Measured properties

As measured, Li3.25Ge0.25P0.75S4 (for Li) is found to have an activation energy of ionic conduction of 20 kJ/mol.

As measured, NaAl11O17 (ceramic, β-alumina, sintered disk, for Na) is found to have an activation energy of ionic conduction of 14 kJ/mol.

As measured, Ce0.9Ca0.1O1.9 (fluorite, for O) is found to have an activation energy of ionic conduction of 88 kJ/mol.

Li0.9Sc0.9Zr0.1O2 (ceramic, total conductivity, bulk plus grain boundary, for Li) was studied experimentally, and its activation energy of ionic conduction equals 88 kJ/mol.

As measured, NaBr (intrinsic, for Na) is found to have an activation energy of ionic conduction of 168 kJ/mol.

As measured, (CeO2)0.9(Sm2O3)0.1 (fluorite, 10 mol% Sm2O3 doped, for O) is found to have an activation energy of ionic conduction of 68 kJ/mol.

As measured, Ce0.9Ca0.1O1.9 (10 mol% CaO doped, for O) is found to have an activation energy of ionic conduction of 88 kJ/mol.

Na0.43Ca0.57Al1.57Si2.43O8 (powder, labradorite, cold-pressed powder, 10 kHz, ionic mechanism favoured but not proven, 673 to 1173 K) was studied experimentally, and its activation energy of ionic conduction equals 75 kJ/mol.